LaTe (cubic, theoretical density) | experimental | density 6.68 g/cm³
KBe2(BO3)F2 (C2) | experimental | density 2.4 g/cm³